CuGaSnSe4
Energy gap: 1.42 eV

Dy4GaSbS9
Energy gap: 2.58 eV

BGGS (BaGa2GeS6)
Energy gap: 3.26 eV

silver gallium sulfide
Energy gap: 2.7 eV